[measured] Ba0.25Sr0.75Nb2O6 (at 633 nm, r13, unclamped): Pockels coefficient = 67 pm/V
[measured] KH2AsO4 (r41, unclamped, 546-633 nm): Pockels coefficient = 12.5 pm/V
[measured] GaAs (at 3390 nm, r41): Pockels coefficient = 1.24 pm/V
[measured] BaTiO3 (tetragonal, r13, clamped, flux-grown, 293 K): Pockels coefficient = 8 pm/V